Experiment gives ZnSe (acceptor, substitutional on Zn site, for Li) a defect level above the valence band of 114 meV.

Experiment gives Si (A+ state of acceptor, binding of second hole (+/0), for In) a defect level above the valence band of 5.9 meV.

Experiments find that SiC (P63mc, 4H, acceptor, cubic and hexagonal sites alike, for Ga) has a defect level above the valence band of 267 meV.

Experiment gives Si (acceptor, optical ionisation energy, for Ga) a defect level above the valence band of 74 meV.

Experiment gives Si (acceptor, for Ga) a defect level above the valence band of 73 meV.

Experiment gives GaAs (acceptor, for Sn) a defect level above the valence band of 171 meV.

Experiment gives Ga0.79In0.21As (acceptor, for Mn) a defect level above the valence band of 77 meV.

Experiments find that In0.09Ga0.91N (acceptor, activation energy, p-type doping in 10^17 cm-3 range, for Mg) has a defect level above the valence band of 204 meV.

Experiments find that SiC (6H, acceptor, h site, thermal activation energy, tentative assignment, for Al, 150 to 320 K) has a defect level above the valence band of 225 meV.

Experiment gives GaN (film, acceptor, from donor-acceptor pair peak position relative to Mg, for Zn) a defect level above the valence band of 400 meV.

Experiment gives SiC (P63mc, 6H, acceptor, h site, for Al) a defect level above the valence band of 225 meV.

Experiments find that GaAs (acceptor, shallowest reported, for Be, 300 K) has a defect level above the valence band of 28 meV.

Experiments find that SiC (P63mc, 6H, acceptor, cubic site, for B) has a defect level above the valence band of 723 meV.

Experiment gives GaN (P63mc, wurtzite, acceptor activation energy, for Mg) a defect level above the valence band of 166 meV.

Experiment gives InN (film, acceptor, from free-to-acceptor emission, Mg about 1.3e17 cm-3, for Mg, 16 K) a defect level above the valence band of 61 meV.

Experiment gives Ge (for Zn) a defect level above the valence band of 83 meV.

Experiments find that Ge (acceptor, ground state, for Cu-H2 complex) has a defect level above the valence band of 18 meV.

Experiments find that InP (acceptor, P site, for C, 4.2 K) has a defect level above the valence band of 42 meV.

Experiment gives GaAs (acceptor on As site, low concentration, for Ge) a defect level above the valence band of 40 meV.

Experiments find that SiC (R3m, 15R, acceptor, second cubic site, for Al) has a defect level above the valence band of 230 meV.

Experiment gives GaAs (acceptor, for Si, 5 K) a defect level above the valence band of 35 meV.

Experiment gives CdTe (acceptor, undoped bulk annealed under Te, for Cd vacancy) a defect level above the valence band of 50 meV.

Experiment gives InAs (acceptor, As site, for Ge) a defect level above the valence band of 14 meV.

Experiments find that InP (acceptor ionization energy, for Zn) has a defect level above the valence band of 47 meV.